Reported measurements

compound, source, static permittivity
"PbSe (Fm-3m, NaCl type, 300 K)", lab-measured, 200
NaCl (dry), lab-measured, 5.5
CaF2 (303 K), lab-measured, 6.6
NaNbO3, lab-measured, 600
"KAlSi2O6 (leucite, at radio frequencies)", lab-measured, 7.1
"NaCl (at 1592 Hz, along [110], 300 K)", lab-measured, 5.9
"Si (approximate, rounded)", lab-measured, 12
AgCN (long-wave electrical value), lab-measured, 5.6